Measured properties

Measurements on Cu3N yield a formation enthalpy of 17.7 kcal/mol.